Reported measurements

SiC (ceramic, α, sintered with C and B additives, 98.1% dense, 293.15 K) by measurement -> thermal conductivity 114 W/(m K)
SiC (ceramic, dense, 373 K) by measurement -> thermal conductivity 56 W/(m K)
Si3N4 (ceramic, hot isostatically pressed, 99-100% dense, 298 K) by measurement -> thermal conductivity 22 W/(m K)
Al2O3 (ceramic, 99.9% purity, 298 K) by measurement -> thermal conductivity 39 W/(m K)